Measured properties

compound, source, cohesive energy [eV per atom]
"GaP (F-43m, zincblende)", experimental, 3.51
Al (fcc), experimental, 3.34
"Os (P63/mmc, hcp, 298.15 K)", experimental, 8.11
"Sb2O5 (cubic, 0 K)", experimental, 4.0952
Co (hcp), experimental, 4.39
"W (heat of sublimation at 298 K, 298 K)", experimental, 8.68
La2O3 (0 K), experimental, 7.0141
N2 (solid), experimental, 4.918
MgCl2, experimental, 3.54
Mn (0 K), experimental, 2.92
Gd (0 K), experimental, 4.14
Pd, experimental, 3.94
Cu (fcc), experimental, 3.49
Hg (solid), experimental, 0.694
ZrO2, experimental, 7.6
In (0 K), experimental, 2.51
Fe, experimental, 4.3012
Ir, experimental, 6.51
Tm (standard sublimation enthalpy), experimental, 2.52
"I2 (enthalpy of atomization at 300 K, 300 K)", experimental, 1.13
"Re (P63/mmc, hcp)", experimental, 8.03
"Tb (heat of sublimation at 298 K, 298 K)", experimental, 3.89
"Na (sublimation energy at room temperature, 298 K)", experimental, 1.12
"TaC (cubic, atomization energy from thermochemical data at 298 K, 298 K)", experimental, 8.51